Reported measurements

Measurements on U (γ, bcc, 1073 K) yield a density of 18.06 g/cm³. By experiment, one obtains for Li2BeSiO4 (Pc, liberite, measured specific gravity) a density of 2.69 g/cm³. By experiment, one obtains for NbN a density of 8 g/cm³. By experiment, one obtains for K2CrO4 (tarapacaite) a density of 2.7 g/cm³.